Laboratory data

TlBr (at 9980 nm, 318 K) | experimental | refractive index 2.338
CsClO4 (Pnma, at 589 nm, H0_2, least principal value) | experimental | refractive index 1.4752
CaB2O2(OH)4 (at 589 nm, middle principal value) | experimental | refractive index 1.614
As2Se3 (at 20000 nm, along c) | experimental | refractive index 2.9
KH2PO4 (at 530 nm, in the basal plane, 293 K) | experimental | refractive index 1.51
ZrO2 (P21/c, at 589 nm, monoclinic, least principal value) | experimental | refractive index 2.13
CeAsO4 (P21/c, at 589 nm, gasparite, monazite type, natural mineral, least principal value) | experimental | refractive index 1.81
Mg9(SiO4)4F2 (P21/c, at 589 nm, clinohumite, least principal value) | experimental | refractive index 1.608
Li3PO4 (Pmn21, at 589 nm, lithiophosphate, greatest principal value) | experimental | refractive index 1.567
ZnO (P63mc, at 589 nm, zincite, natural mineral, contains Mn, in the basal plane) | experimental | refractive index 2.013
As2S3 (amorphous, at 3300 nm) | experimental | refractive index 2.4
Ca3MgSi2O8 (P21/c, at 589 nm, merwinite, least principal value) | experimental | refractive index 1.706